Measured properties

| composition | density [g/cm³], experimental |
|---|---|
| U (α, 73 K) | 19.256 |
| CrTiNdO5 (powder) | 5.65 |
| Fe2TiO4 (Fd-3m, ulvospinel) | 4.777 |
| C0.92H0.08 (amorphous, film, a-C:H, r.f. plasma from benzene, 150 V bias, sp3/sp2 0.3) | 1.7 |
| Ca5Si6O16(OH)2(H2O)5 (clinotobermorite, calculated from X-ray cell) | 2.69 |
| PoCl2 | 6.5 |
| CaMnSiO4 (Pnma, glaucochroite (olivine), calculated from X-ray cell) | 3.465 |
| PuF4 | 7.1 |
| Ba6Er2Al4O15 (monoclinic, X-ray density) | 5.811 |
| DyCl2 (P4/n, SrBr2 type, 298 K) | 5.025 |
| Na(UO2)(PO4)(H2O)4 (P4/nmm, sodium autunite) | 3.584 |
| Al2O3 (ceramic, corundum, 99.5% alumina substrate) | 3.98 |
| Sn (initial density of shock samples) | 7.287 |
| Ca0.15Zr0.85O1.85 (Fm-3m, fluorite, sample formed at 1600 C) | 5.477 |
| Ta (polycrystal, vacuum beam melted sheet, 99.89% Ta) | 16.6 |
| Mg2As2O7 (C2/m, thortveitite type) | 4.004 |
| HfC (Fm-3m, NaCl type) | 12.52 |
| Ba(UO2)2(PO4)2(H2O)6 (P4/nmm, meta-uranocircite II) | 4 |
| Mn(NH4)2(PO3)4 (P21/c) | 2.39 |
| ReSi | 13.077 |
| CaCrO4(H2O) (Pbca) | 2.793 |
| ZrSi (orthorhombic) | 5.66 |
| Nb2Be17 | 3.276 |
| GeO2 (quartz form) | 4.2797 |
| NaClO2 | 2.468 |
| Ca3Al2(OH)12 (hydrogarnet, approximate value) | 2.53 |
| Tl0.97K0.03Al(SO4)2(H2O)12 (alum) | 2.292 |
| Ru (at STP) | 12.2 |
| C (Fd-3m, film, diamond, high-quality CVD film) | 3.51 |
| Zr(OH)4 (given as specific gravity) | 3.25 |
| Pb0.5Fe3(SO4)2(OH)6 (plumbojarosite, trigonal, directly measured) | 3.64 |
| H8V6O16 (C2/m, doloresite, calculated from cell) | 3.41 |